Experimental results

[measured] Fe2TmH3.5 (cubic): unit cell = a = 7.781 Å
[measured] La1.95Ba0.05CuO3.976 (powder, orthorhombic distorted K2NiF4 type, quenched from 1100 C in air): unit cell = a = 5.361 Å, b = 5.38 Å, c = 13.201 Å
[measured] Fe2.9GeTe2 (hexagonal, 298 K): unit cell = a = 4.005 Å, c = 16.376 Å
[measured] Bi12GeO20 (I23, cubic): unit cell = a = 10.143 Å
[measured] Dy2FeGa8 (P4/mmm, Ho2CoGa8 type): unit cell = a = 4.229 Å, c = 11.097 Å
[measured] Mg3SiO4F2 (norbergite): unit cell = a = 4.707 Å, b = 10.265 Å, c = 8.724 Å
[measured] V (Im-3m, bcc (A2), 293 K): unit cell = a = 3.025 Å
[measured] FeCo (Pm-3m, B2, 298 K): unit cell = a = 2.85 Å
[measured] Mn3Mn2Al(Si3AlO10)(OH)8 (pennantite): unit cell = a = 5.41 Å, b = 9.4 Å, c = 14.25 Å
[measured] GdSbTe3 (R-3m, Bi2Te2S type): unit cell = a = 4.16 Å, c = 30.24 Å
[measured] Fe2.25Si0.75O4 (Fd-3m, spinel): unit cell = a = 8.286 Å
[measured] Ca7Si16O38(OH)2 (K-phase): unit cell = a = 9.7 Å, b = 9.7 Å, c = 12.25 Å
[measured] La0.8Ca0.2Cr0.9Co0.1O3 (powder, orthorhombic perovskite): unit cell = a = 5.517 Å, b = 7.792 Å, c = 5.551 Å
[measured] TbFeO3 (distorted perovskite): unit cell = a = 5.326 Å, b = 5.602 Å, c = 7.635 Å
[measured] Cu22Fe8Ge4S32 (cubic): unit cell = a = 10.589 Å
[measured] HgBa2CaCu2O6 (P4/mmm, Hg-1212): unit cell = a = 3.85 Å, c = 12.75 Å
[measured] BN (F-43m, zincblende, 298 K): unit cell = a = 3.615 Å
[measured] CaTe (Fm-3m, NaCl type): unit cell = a = 6.36 Å
[measured] YbAs4Se7 (orthorhombic): unit cell = a = 6.85 Å, b = 23.52 Å, c = 4.06 Å
[measured] TiFe2 (P63/mmc, C14): unit cell = a = 4.785 Å, c = 7.799 Å
[measured] Ni0.728Fe0.312Si1.93 (ξ): unit cell = a = 5.394 Å
[measured] Ti1.156S2 (R-3m, 48-layer rhombohedral): unit cell = a = 3.42 Å, c = 137.7 Å
[measured] U3O8 (orthorhombic): unit cell = a = 6.7 Å, b = 11.94 Å, c = 4.14 Å
[measured] NbB (orthorhombic): unit cell = a = 3.292 Å
[measured] Fe4Be3(SiO4)3S (danalite, 306 K): unit cell = a = 8.233 Å
[measured] TaSe2 (3R): unit cell = a = 3.435 Å
[measured] InAlMgO4 (R-3m, (1,1)-type): unit cell = a = 3.296 Å
[measured] CoU3O10 (pseudo-hexagonal, alpha-UO3 type pseudo-cell, 1/4 formula unit): unit cell = a = 3.79 Å, c = 4.08 Å
[measured] Pb6Bi2S9 (heyrovskyite): unit cell = b = 31.21 Å
[measured] Mg2SiO4 (powder, β (orthorhombic, Ibmm)): unit cell = a = 8.248 Å, b = 11.45 Å, c = 5.71 Å
[measured] TbBr3 (R-3, FeCl3 type): unit cell = a = 7.159 Å, c = 19.163 Å
[measured] Re2O7 (orthorhombic): unit cell = a = 12.5 Å, b = 15.25 Å, c = 5.48 Å